Reported measurements

## La0.7Sr0.3Mn0.7Cr0.3O3
Lab-measured results
linear thermal expansion coefficient: 14.5 10⁻⁶/K

## TiC
Lab-measured results
linear thermal expansion coefficient: 7.86 10⁻⁶/K

## NaAlSi3O8 (high albite, along b, 297 to 1378 K)
Lab-measured results
linear thermal expansion coefficient: 6.6 10⁻⁶/K

## Be (polycrystal, grade I-70A, contains minor BeO)
Lab-measured results
linear thermal expansion coefficient: 11.3 10⁻⁶/K

## CaSO4(H2O)2 (gypsum, along b, 313 K)
Lab-measured results
linear thermal expansion coefficient: 41.63 10⁻⁶/K

## Al (Fm-3m, fcc, 273 to 373 K)
Lab-measured results
linear thermal expansion coefficient: 23.1 10⁻⁶/K

## Nb (Im-3m, bcc, 298 to 1773 K)
Lab-measured results
linear thermal expansion coefficient: 8.68 10⁻⁶/K

## AlOOH (boehmite, along b, 300 K)
Lab-measured results
linear thermal expansion coefficient: 25.3 10⁻⁶/K